Laboratory data

Experiments find that KI (polaron mass, at 5 K or lower, 5 K) has an electron mass of 0.54 m_e.